Experimental results

## Cu2O (film, annealed at 523 K, with CuO, Cu2O's edge is higher)
Measured results
size of the conduction band offset: 0.8 eV

## MgO (from measured valence offset and band gaps 7.83 and 0.67 eV, with Ge, MgO's edge is higher)
Measured results
size of the conduction band offset: 3.48 eV